Values from experiment

ZnS | lab-measured | pressure slope of the gap 58 meV/GPa
GaP (F-43m, zincblende, indirect gap) | lab-measured | pressure slope of the gap -14 meV/GPa
TiO2 (P42/mnm, rutile, direct forbidden edge, 298 K) | lab-measured | pressure slope of the gap 11.7 meV/GPa
Cd0.3Mn0.7Te (direct gap, linear coefficient) | lab-measured | pressure slope of the gap 46 meV/GPa
GaAs (direct gap, linear expression, 300 K) | lab-measured | pressure slope of the gap 105 meV/GPa
InSb (direct) | lab-measured | pressure slope of the gap 150 meV/GPa
GaAs (direct gap, approximate) | lab-measured | pressure slope of the gap 120 meV/GPa
GaAs (direct gap) | lab-measured | pressure slope of the gap 115 meV/GPa
C (Fd-3m, diamond, indirect gap, hydrostatic, up to 2.3 GPa) | lab-measured | pressure slope of the gap 5.97 meV/GPa
CdTe (direct gap, hydrostatic pressure) | lab-measured | pressure slope of the gap 65 meV/GPa
GaAs0.97P0.03 (direct gap, N-doped, 0-40 kbar, photoluminescence) | lab-measured | pressure slope of the gap 107.4 meV/GPa
GaP (conduction minimum at X) | lab-measured | pressure slope of the gap -11 meV/GPa